Values from experiment

LiF by measurement -> heat capacity 40.16 J/(mol K)
CdS (wurtzite, 298 K) by measurement -> heat capacity 48.6 J/(mol K)
MnF2 (298 K) by measurement -> heat capacity 67.99 J/(mol K)
Pt (fcc, 273 K) by measurement -> heat capacity 24.4 J/(mol K)
NiAl2O4 (298 K) by measurement -> heat capacity 131.57 J/(mol K)
Ge (Fd-3m, diamond cubic, 293 K) by measurement -> heat capacity 22.2 J/(mol K)
Tb (mean over 0-100 C, 273 to 373 K) by measurement -> heat capacity 28.6 J/(mol K)
NaAlSi3O8 (albite, 295 K) by measurement -> heat capacity 186 J/(mol K)